{"formula": "LaScO3 (orthorhombically distorted perovskite)", "source": "lab-measured", "melting point [°C]": 2390}
{"formula": "Na2HPO4(H2O)12 (semi-congruent)", "source": "lab-measured", "melting point [°C]": 35.5}
{"formula": "TaC (congruent)", "source": "lab-measured", "melting point [°C]": 3985}
{"formula": "FeCl3", "source": "lab-measured", "melting point [°C]": 302}
{"formula": "WO3 (β, orthorhombic)", "source": "lab-measured", "melting point [°C]": 1473}
{"formula": "Sr2Bi2O5 (body-centered tetragonal high-temperature polymorph, incongruent)", "source": "lab-measured", "melting point [°C]": 985}
{"formula": "MoSi2 (ceramic)", "source": "lab-measured", "melting point [°C]": 2100}
{"formula": "KF(H2O)4", "source": "lab-measured", "melting point [°C]": 18}
{"formula": "NbN", "source": "lab-measured", "melting point [°C]": 2204}
{"formula": "NaAlSi3O8 (albite, congruent, at 1 atm)", "source": "lab-measured", "melting point [°C]": 1120}
{"formula": "Ca (β bcc)", "source": "lab-measured", "melting point [°C]": 839}
{"formula": "Tb (distilled metal)", "source": "lab-measured", "melting point [°C]": 1356}